Laboratory data

- HIO3 (component eps33, at 1 kHz, along c, 298 K): static permittivity (experimental) 8.1